Bi4Ti3O12 is a wide-gap material with a gap of 3.1 eV.

The conduction band of K2La2Ti3O10 lies approximately 3.6 eV above its valence band.